Reported measurements

Cr2O3 (R-3c, corundum, extrapolated to 0 K, for Cr, 0 K) | lab-measured | ordered moment 2.76 μB
ScMnO3 (hexagonal YMnO3 type, approximate, for Mn) | lab-measured | ordered moment 4 μB